Measured properties

Nd (approximate, 300 K) by measurement -> resistivity 75 μΩ cm
TiSi2 (minimum in resistivity curve, 1673 K) by measurement -> resistivity 100 μΩ cm
U (α, along [100], 298 K) by measurement -> resistivity 36.4 μΩ cm
Li (printed as electrical conductivity, 293 K) by measurement -> resistivity 8.55 μΩ cm
Cu0.99Sn0.01 (1 at.% impurity dissolved in Cu) by measurement -> resistivity 4.8 μΩ cm
Au (film, electrodeposited from acid cyanide bath) by measurement -> resistivity 2.2 μΩ cm
Ti0.744Al0.256 (polycrystal, annealed 330 h at 900 C, furnace cooled, 298 K) by measurement -> resistivity 110 μΩ cm
Fe (1042 K) by measurement -> resistivity 95 μΩ cm